| compound | unit cell, experimental |
|---|---|
| Na2ZnGe2Se6 (tetragonal) | a = 7.757 Å, c = 18.734 Å |